Values from experiment

When CrPO4(H2O)2 (295.65 K) is measured, the density is 2.42 g/cm³.
When Ca2BeSi2O7 (P-421m, gugiaite, X-ray density) is measured, the density is 3.113 g/cm³.
Researchers measured YPt2Al3 (Cmmm, YPt2Al3 type, X-ray density) and found that its density is 8.93 g/cm³.
When RhBi2 (β) is measured, the density is 11.6 g/cm³.
Researchers measured Be3Al2Si6O18 (beryl, emerald) and found that its density is 2.71 g/cm³.
Researchers measured CoAsS and found that its density is 6.33 g/cm³.
When Si3N4 (ceramic, hot-pressed, average of commercial grades) is measured, the density is 3.2 g/cm³.
Researchers measured LiPO3 (monoclinic) and found that its density is 2.461 g/cm³.
When Nd (Im-3m, bcc, 1106 K) is measured, the density is 6.8 g/cm³.
Researchers measured SiC (moissanite, hexagonal, specific gravity) and found that its density is 3.218 g/cm³.
Researchers measured ZnF2(Pb5(CrO4)3SiO4)2 (P-1, hemihedrite, directly measured) and found that its density is 6.42 g/cm³.
When W (Im-3m, bcc, 293 K) is measured, the density is 19.4 g/cm³.
When TaSi2 is measured, the density is 9.06 g/cm³.
Researchers measured Er6Ga1.5Ni2.5 (I4/mcm, powder, Y3Rh2 type, X-ray density) and found that its density is 9.14 g/cm³.
When LiNbO3 (trigonal) is measured, the density is 4.64 g/cm³.
Researchers measured Mg2P2O7(H2O)3 (amorphous) and found that its density is 2.56 g/cm³.
Researchers measured Os (P63/mmc, directly measured) and found that its density is 22.48 g/cm³.
Researchers measured Mg3Al2Si3O12 (Ia-3d, garnet, magnesium end-member, 298 K) and found that its density is 3.56 g/cm³.
When TiO2 (P42/mnm, rutile, natural mineral) is measured, the density is 4.23 g/cm³.
Researchers measured Pt (commercial purity) and found that its density is 21.4 g/cm³.
When (CaSO4)2H2O (C2, bassanite, from X-ray cell) is measured, the density is 2.71 g/cm³.
Researchers measured GeS (amorphous, 298 K) and found that its density is 3.49 g/cm³.
When Th2S3 (theoretical density) is measured, the density is 7.88 g/cm³.
When SrZrCl6 (298 K) is measured, the density is 3.05 g/cm³.